Reported measurements

composition & method & unit cell \\
\hline
GdFeO3 (orthorhombic perovskite, Pbnm) & experiment & a = 5.349 Å, b = 5.609 Å, c = 7.669 Å \\
Bi0.9Sb0.1CuNiS3 (mückeite) & experiment & a = 7.514 Å, b = 12.557 Å, c = 4.888 Å \\
BN (P63mc, powder, wurtzite) & experiment & a = 2.54 Å \\
Ag0.38Pb3.23Sb0.38Te4 (cubic) & experiment & a = 6.428 Å \\
(La0.20Sm0.20Dy0.21Er0.20Nd0.19)2O3 (P-3m1, polycrystal, A-type trigonal, 2189 K) & experiment & a = 3.885 Å, c = 6.199 Å \\
YbGaCoO4 (R-3m, (1,1)-type) & experiment & a = 3.418 Å \\
K2Mo15Se19 (rhombohedral In2Mo15Se19 type) & experiment & a = 9.74 Å, c = 58.16 Å \\
ZnY6Si2S14 (hexagonal) & experiment & c = 5.65 Å \\
PbBr2 (orthorhombic) & experiment & a = 9.537 Å, b = 8.054 Å, c = 4.726 Å \\
CdV2O6 & experiment & a = 9.794 Å, b = 3.616 Å, c = 7.018 Å \\
Ag2CdGeS4 (orthorhombic) & experiment & c = 6.587 Å \\
Ba5(PO4)3OH (P63, apatite) & experiment & a = 10.19 Å, c = 7.721 Å \\
PrClH0.69 (R-3m, ZrBr type) & experiment & a = 3.992 Å, c = 27.608 Å \\
Lu0.95V0.05B2 (P6/mmm, 298 K) & experiment & a = 3.238 Å, c = 3.689 Å \\
CdLi (289 K) & experiment & a = 6.7 Å \\
Al2O3 (α) & experiment & a = 4.754 Å, c = 12.99 Å \\